Researchers measured TbSb and found that its Néel temperature is 14 K.

Researchers measured UPt3 (hexagonal, approximate) and found that its Néel temperature is 5 K.

Researchers measured Au2Mn1.75In0.25 (approximate) and found that its Néel temperature is 403 K.

Researchers measured Ce0.85La0.15Ru2Si2 and found that its Néel temperature is 6.3 K.